Experiment gives AlN (P63mc, film, wurtzite) a longitudinal speed of sound of 11000 m/s.